[measured] EuFe2As2 (spin-density wave, orthorhombic below the transition): magnetic order = antiferromagnetic
[measured] SnCo2O4 (Fd-3m, polycrystal, inverse spinel): magnetic order = ferrimagnetic